Laboratory data

Cu (Fm-3m) was studied experimentally, and its Knoop hardness equals 48 kgf/mm².

W2C (approximate) was studied experimentally, and its Knoop hardness equals 2550 kgf/mm².

As measured, MnS ((011) face, α, along = long axis of indent, along [1-11], 293 K) is found to have a Knoop hardness of 142 kgf/mm².

TiB2 (100 g load) was studied experimentally, and its Knoop hardness equals 2580 kgf/mm².

As measured, TiB2 is found to have a Knoop hardness of 3300 kgf/mm².

As measured, Nb (Im-3m, (111) face, bcc, along [1-10]) is found to have a Knoop hardness of 59 kgf/mm².

VC (approximate) was studied experimentally, and its Knoop hardness equals 2850 kgf/mm².

As measured, B4C (1000 g load) is found to have a Knoop hardness of 2230 kgf/mm².

As measured, VSi2 (100 g load) is found to have a Knoop hardness of 1090 kgf/mm².

Y3Al5O12 (Nd-doped, 1.4e20 cm-3, 300 K) was studied experimentally, and its Knoop hardness equals 1220 kgf/mm².

As measured, HfN (film, activated reactive evaporation coating on high-speed steel, deposited at 550 C) is found to have a Knoop hardness of 2310 kgf/mm².

C (Fd-3m, diamond, 298 K) was studied experimentally, and its Knoop hardness equals 8500 kgf/mm².

As measured, Al2O3 (sapphire, approximate, measured at 0 and 90 degrees from c axis) is found to have a Knoop hardness of 2000 kgf/mm².

NiAl ((001) face, load-independent value extrapolated from load dependence, along [010]) was studied experimentally, and its Knoop hardness equals 218 kgf/mm².

As measured, Re (annealed rod) is found to have a Knoop hardness of 270 kgf/mm².

C (diamond, natural diamond, 298 K) was studied experimentally, and its Knoop hardness equals 8000 kgf/mm².

As measured, Y3Al5O12 (Ia-3d, garnet) is found to have a Knoop hardness of 1380 kgf/mm².